Measurements on K2Mg5Fe3Al(SO4)12(H2O)18 (Fd-3c, magnesiovoltaite, natural, minor Mn, Zn and Na) yield a density of 2.5 g/cm³.
Measurements on Li2PdF6 (Na2SnF6 type) yield a density of 4 g/cm³.
Measurements on Cu0.20Y2Sn0.95S5 (orthorhombic, calculated from X-ray cell) yield a density of 4.7 g/cm³.
By experiment, one obtains for Rb (printed as specific gravity) a density of 1.5 g/cm³.
Measurements on VO (Fm-3m, B1) yield a density of 5.8 g/cm³.
By experiment, one obtains for AlO(OH) (Cmcm, boehmite, measured specific gravity) a density of 3 g/cm³.
Measurements on CaSiO3 (wollastonite, natural, near-ideal composition) yield a density of 2.9 g/cm³.
By experiment, one obtains for MnO(OH) (feitknechtite (β-MnOOH)) a density of 3.8 g/cm³.